Experimental results

| composition | heat capacity [J/(mol K)], measured |
|---|---|
| CdF2 (298 K) | 66 |
| I2 (orthorhombic, room temperature or 0-100 C mean) | 55.6 |